Experimental results

[lab-measured] LiTaO3: piezoelectric coefficient e33 = 1.9 C/m²
[lab-measured] LiTaO3 (trigonal 3m): piezoelectric coefficient e33 = 1.9 C/m²
[lab-measured] ZnO (wurtzite): piezoelectric coefficient e33 = 1.3 C/m²
[lab-measured] BaTiO3 (ceramic, poled): piezoelectric coefficient e33 = 19 C/m²
[lab-measured] Ba2NaNb5O15 (orthorhombic, 296 K): piezoelectric coefficient e33 = 4.3 C/m²
[lab-measured] PbTiO3 (tetragonal): piezoelectric coefficient e33 = 5 C/m²